Reported measurements

Researchers measured Pu (ε, 783 K) and found that its density is 16.5 g/cm³. When Na3Mg(PO4)(CO3) (bradleyite) is measured, the density is 2.725 g/cm³.